| formula | Debye temperature [K], experimental |
|---|---|
| Ba8Au4.85Si41.15 (type-I clathrate, calorimetric) | 418 |